Experimental results

| composition | birefringence, experimental |
|---|---|
| BaCO3 (Pnma, at 589 nm, witherite, gamma minus alpha) | 0.148 |
| Fe2O3 (haematite, pigment) | 0.21 |
| SiO2 (P43212, at 589 nm, α-cristobalite) | 0.003 |
| Cu3(CO3)2(OH)2 (at 589 nm, azurite) | 0.108 |
| MgSO4(H2O) (at 589 nm, kieserite, gamma minus alpha) | 0.064 |
| CaSO4 (at 589 nm, anhydrite, natural mineral, gamma minus alpha) | 0.044 |
| KAl2(AlSi3O10)(OH)2 (at 589 nm, muscovite) | 0.035 |
| Al2SiO5 (at 589 nm, sillimanite, maximum birefringence) | 0.021 |
| CaMg2Cl6(H2O)12 (at 589 nm, tachyhydrite) | 0.008 |
| Al2O3 (R-3c, corundum, ruby, natural gem) | 0.008 |
| LiNbO3 (at 600 nm) | 0.0919 |
| NaAlSi3O8 (at 589 nm, albite) | 0.01 |